As measured, Ti (273 K) is found to have a heat capacity of 25.45 J/(mol K).
MgB4 (298 K) was studied experimentally, and its heat capacity equals 70.3 J/(mol K).
As measured, Re (298 K) is found to have a heat capacity of 25 J/(mol K).
Ni (mean over 0-100 C, 273 to 373 K) was studied experimentally, and its heat capacity equals 26.3 J/(mol K).
OsS2 (Pa-3, cubic, 298 K) was studied experimentally, and its heat capacity equals 62.18 J/(mol K).
Mo (solid) was studied experimentally, and its heat capacity equals 24.1 J/(mol K).
As measured, AlN is found to have a heat capacity of 30.66 J/(mol K).
Al (Fm-3m, fcc) was studied experimentally, and its heat capacity equals 25.2 J/(mol K).
As measured, Sb (300 K) is found to have a heat capacity of 25.6 J/(mol K).
MgO (323 K) was studied experimentally, and its heat capacity equals 39.2 J/(mol K).
As measured, Nd (hexagonal, 293 K) is found to have a heat capacity of 27.1 J/(mol K).
As measured, P3N5 (monoclinic, 298.15 K) is found to have a heat capacity of 149 J/(mol K).
Os (mean over 0 to 100 °C, 273 to 373 K) was studied experimentally, and its heat capacity equals 24.7 J/(mol K).
As measured, Te (300 K) is found to have a heat capacity of 26 J/(mol K).
As measured, Cu (Fm-3m, fcc) is found to have a heat capacity of 24.48 J/(mol K).
As measured, B (β, 298 K) is found to have a heat capacity of 11 J/(mol K).